Measured properties

composition & method & standard entropy [J/(mol K)] \\
\hline
VI2 & experiment & 143.1 \\
FeBr2 (trigonal) & experiment & 138 \\
NiCr2O4 (cubic, 298 K) & experiment & 129.7 \\
CaO (298 K) & experiment & 39.3 \\